Experimental results

## Pt0.798Ir0.202 (293 K)
Experimental results
resistivity: 32 μΩ cm

## ZrC (Fm-3m, cubic, NaCl-type)
Experimental results
resistivity: 50 μΩ cm

## MoSi2 (film, co-sputtered thin film, 298 K)
Experimental results
resistivity: 100 μΩ cm

## Th (273 K)
Experimental results
resistivity: 13.8 μΩ cm

## LiSn (electrical conductivity, 623 K)
Experimental results
resistivity: 52.9 μΩ cm

## Co (293 K)
Experimental results
resistivity: 6.22 μΩ cm

## Fe (150 K)
Experimental results
resistivity: 3.49 μΩ cm

## YbNi4P2 (along [110], 300 K)
Experimental results
resistivity: 70 μΩ cm